| formula | density [g/cm³], lab-measured |
|---|---|
| KCNO | 2.1 |
| Fe2O3 (hematite, natural mineral) | 5.1 |